Table 8. Band gap of some solids
Material	$E_g$ (eV)
Re₇B₃	0
ReSi₂	0.13